Bi6Cu2Se3.8Cl0.2O6 (powder, FTIR absorption edge) | experimental | optical gap 0.5 eV
Si (amorphous, film, rf-sputtered, thin-film analyzer) | experimental | optical gap 1.2 eV
ZnO (film, as-grown by PLD, high carrier concentration, transmittance, 298 K) | experimental | optical gap 3.6 eV
SnS (film, orthorhombic, direct allowed Tauc fit, source temperature 550 C, optical absorption) | experimental | optical gap 1.2 eV
Ag3SI (β, annealed, photoacoustic spectroscopy, 298 K) | experimental | optical gap 1.1 eV
SrTaO2N (powder, perovskite, from absorption onset wavelength, diffuse reflectance) | experimental | optical gap 2.1 eV
Zn0.91Co0.09O (P63mc, film, wurtzite, direct, transmittance spectrum fit) | experimental | optical gap 3.1 eV
C (Fd-3m, film, diamond, absorption edge, CVD film 0.8 um thick, optical transmission) | experimental | optical gap 5.5 eV